Some typical values of the band gap are 0 eV for TaGe2 and 3.3 eV for ZnGeN2.